Measured properties

| composition | reflectance [%], measured |
|---|---|
| Al (at 220 nm) | 91.8 |
| Pt (at 600 nm) | 64.2 |
| Tl2S (R-3, at 650 nm, carlinite, R2, higher of the bireflectance pair) | 42 |
| FeAsS (P21/c, arsenopyrite, green light, greatest principal value) | 51 |
| Ru (at 302 nm, electropolished) | 75 |
| Sn (at 546 nm) | 80 |
| NiS (at 700 nm, millerite, R2 of anisotropic pair R1-R2, polarised) | 57.9 |
| MnOOH (at 650 nm, manganite (γ), middle principal value) | 15.7 |
| Eu (at 600 nm, smooth surface, 298 K) | 62 |
| Ni (at 10600 nm, listed for 9-11 um band) | 95.6 |
| Al (at 1060 nm) | 94 |
| W (at 4000 nm) | 93 |
| Zn (at 545 nm, in the basal plane) | 82.5 |
| Al0.804Ga0.196As (at 399.9 nm, pseudo-optical function, no surface overlayer correction) | 37.9 |
| Al (film, at 300 nm) | 92.1 |
| MgV2O4 (Fd-3m, at 589 nm, magnesiocoulsonite, spinel, natural mineral) | 13.7 |
| CaFe3Si2O8(OH) (at 400 nm, ilvaite, R2, maximum for polarised light) | 10.4 |
| Ag3AuSe2 (at 460 nm, fischesserite) | 33.1 |
| Co (at 6750 nm) | 92.7 |
| Ag (film, at 1500 nm, freshly evaporated) | 99.4 |
| Zn (at 12000 nm, polished surface) | 98 |
| Ag5SbSe3.56S0.44 (P212121, at 420 nm, selenostephanite, R2 of anisotropic section) | 34.8 |
| HgS (F-43m, at 400 nm, metacinnabar, natural mineral, polished section) | 28.8 |
| Cu3SbS4 (famatinite, white light (3050 K source), relative to pyrite 54.5%, mean over orientations, 298 K) | 26.9 |